Laboratory data

In the laboratory, Na0.35CoO2(H2O)1.3 shows a superconducting temperature of 5 K.
In the laboratory, Nb0.80Zr0.20 shows a superconducting temperature of 11 K.
According to lab measurements, HoMo6Se8 (Chevrel phase) has a superconducting temperature of 5.5 K.
In the laboratory, U (γ, bcc) shows a superconducting temperature of 1.8 K.
According to lab measurements, V (film, thin film) has a superconducting temperature of 6.02 K.
In the laboratory, TlBa2CaCu2O6.5 (Tl1212, mid-resistance) shows a superconducting temperature of 78 K.
In the laboratory, DyRh4B4 (I4/mmm, body-centred tetragonal, high-pressure synthesised) shows a superconducting temperature of 4.5 K.
In the laboratory, PbMo6S8 (Chevrel phase) shows a superconducting temperature of 15.3 K.
In the laboratory, Al shows a superconducting temperature of 1.17 K.
According to lab measurements, Bi2Sr2CuO6 (2201, approximate) has a superconducting temperature of 10 K.
In the laboratory, Ce2PdIn8 (P4/mmm, Ho2CoGa8 type) shows a superconducting temperature of 0.7 K.
According to lab measurements, V (film, sputtered 3000 Å film, annealed at 700 °C) has a superconducting temperature of 5.3 K.
According to lab measurements, Co0.10Zr0.90 (P63/mmc, A3, solid solution) has a superconducting temperature of 3.9 K.
According to lab measurements, YBa2Cu3O7 (slightly oxygen deficient) has a superconducting temperature of 90 K.
In the laboratory, Bi2Sr2Ca2Cu3O10 (Bi-2223, with excess oxygen, nominal formula) shows a superconducting temperature of 110 K.
In the laboratory, LaRu3Si2 shows a superconducting temperature of 7.2 K.
According to lab measurements, GdBa2Cu3O7 (orthorhombic, nominal oxygen content 7-δ, transition width 1 K) has a superconducting temperature of 92 K.
In the laboratory, CaBi2 shows a superconducting temperature of 1.95 K.
According to lab measurements, NbSe2 has a superconducting temperature of 7.1 K.
According to lab measurements, YBa2Cu3O7 (film, zero resistance, grown in situ at 700 C with ozone on SrTiO3) has a superconducting temperature of 82 K.
According to lab measurements, Tl2Ba2CuO6 (Tl-2201) has a superconducting temperature of 95 K.
According to lab measurements, ErBa2Cu3O7 (possibly slightly oxygen deficient) has a superconducting temperature of 88 K.
In the laboratory, Ba24Ge100 (clathrate, ambient pressure) shows a superconducting temperature of 0.24 K.
In the laboratory, YBa2Cu3O7 (Y-123, oxygen content at most 7.0) shows a superconducting temperature of 93 K.
According to lab measurements, Tl2Ba2Ca3Cu4O12 (nominal oxygen content) has a superconducting temperature of 119 K.
According to lab measurements, Ge13Rh4Sc3 (cP40 (Pr3Rh2Sn13)) has a superconducting temperature of 1.9 K.
In the laboratory, Nb3Ge (A-15, highest onset, metastable state) shows a superconducting temperature of 23 K.
According to lab measurements, KC8 (graphite intercalation compound) has a superconducting temperature of 0.15 K.
According to lab measurements, Ba1.8La1.2Cu3O7.1 (zero resistance) has a superconducting temperature of 53 K.
According to lab measurements, YBa2Cu3O7 has a superconducting temperature of 88 K.
In the laboratory, C8RbHg (stage 2 graphite intercalation compound) shows a superconducting temperature of 1.44 K.
In the laboratory, TlSr0.7Ba0.3LaCuO5 (P4/mmm, ceramic) shows a superconducting temperature of 37 K.